Reported measurements

- ZnF2 (P42/mnm, rutile): density (experimental) 5 g/cm³
- Na86(AlO2)86(SiO2)106(H2O)264 (zeolite X, hydrated zeolite): density (experimental) 1.9 g/cm³
- MgSn(SO4)3 (rhombohedral): density (experimental) 3.2 g/cm³
- Ba5(H2O)32Zn5SnSe4(SnSe4)4 (monoclinic, calculated from X-ray cell): density (experimental) 3.3 g/cm³
- Fe9(PO4)4(OH)12 (Pbcm, laubmannite): density (experimental) 3.3 g/cm³
- Ag2Te (β, cubic): density (experimental) 7.6 g/cm³
- SnSe (orthorhombic): density (experimental) 6.2 g/cm³
- Pb3O4 (minium, 298 K): density (experimental) 9.1 g/cm³
- MgS (Fm-3m, NaCl type): density (experimental) 2.7 g/cm³
- LiF (100 K): density (experimental) 2.7 g/cm³
- Na8Sn2(Ge2S6)2 (monoclinic, calculated from X-ray cell): density (experimental) 3.1 g/cm³
- MgPtBr6(H2O)12: density (experimental) 2.8 g/cm³
- Al57Ti22V21 (P4/mmm, polycrystal, L1_0): density (experimental) 3.9 g/cm³
- Al (film, electroplated): density (experimental) 2.7 g/cm³
- Zn (hcp, 298 K): density (experimental) 7.1 g/cm³
- HgO (powder, yellow): density (experimental) 11 g/cm³
- CaMoO4: density (experimental) 4.2 g/cm³
- Ag3AsS3 (xanthoconite): density (experimental) 5.5 g/cm³
- Cu(BrO3)2(H2O)6 (cubic): density (experimental) 2.6 g/cm³
- Fe2SiO4: density (experimental) 4.3 g/cm³
- NaCl (halite, printed as specific gravity): density (experimental) 2.2 g/cm³
- GeSe (Pnma, orthorhombic): density (experimental) 5.5 g/cm³
- K2Hg3Se4 (orthorhombic, X-ray density, 153 K): density (experimental) 6.4 g/cm³
- Ga2Sn2S5 (orthorhombic, X-ray density): density (experimental) 4.2 g/cm³